Measured properties

[lab-measured] LiNbO3 (clamped, along a): static permittivity = 43
[lab-measured] TiO2 (titania waveguide filling, microwave, 7.8-10.7 GHz): static permittivity = 100
[lab-measured] SiO2 (amorphous, fused quartz, at 1 MHz, 298 K): static permittivity = 3.78
[lab-measured] Zn2SiO4 (R-3, ceramic, willemite, at microwave frequency): static permittivity = 6.5
[lab-measured] Pb0.5Ca0.5Fe0.475Nb0.475Sn0.05O3 (ceramic, microwave): static permittivity = 102
[lab-measured] Ca5Ta2TiO12 (Pnma, ceramic, orthorhombic perovskite, at microwave frequency (about 4 GHz)): static permittivity = 38
[lab-measured] Al2O3 (R-3c, sapphire, along c): static permittivity = 11.6
[lab-measured] MnWO4 (eps22 component, 5-500 kHz, 298 K): static permittivity = 14.3